Laboratory data

SiO2 (amorphous, film, for H2O) was studied experimentally, and its diffusion prefactor D0 equals 1e-06 cm²/s.